Values from experiment

formula & method & breakdown field [MV/cm] \\
\hline
NaCl (dc, 0.002 cm thick, along [111], 298 K) & experiment & 2.2 \\
BaTiO3 (298 K) & experiment & 0.03 \\
C (Fd-3m, diamond, intrinsic, 298 K) & experiment & 10 \\
Al2O3 (ceramic, 99.5% alumina) & experiment & 0.09 \\
Si (donor doping 5e15 cm-3) & experiment & 0.3 \\
TiO2 (typical commercial dielectric, 293 K) & experiment & 0.06 \\
Al2O3 (film) & experiment & 7.2 \\
Si & experiment & 0.38 \\
BeO (ceramic, 6.35 mm thick, 94% dense) & experiment & 0.09 \\
GaAs & experiment & 0.55 \\
Si (1e+17 carriers per cm³, n-type, donor density about 1e17 cm-3) & experiment & 0.61 \\
GaAs (F-43m, zincblende, 300 K) & experiment & 0.35 \\
SiC (F-43m, 3C, donor doping 1e17 cm-3) & experiment & 1.2 \\
GeO2 (film, wet anodic oxide on Ge, best value) & experiment & 3.5 \\
Al2O3 (ceramic, 99% purity ceramic) & experiment & 0.15 \\
NaCl (at 1060 nm, optical breakdown, 30 ps Nd:YAG laser pulses) & experiment & 7.34 \\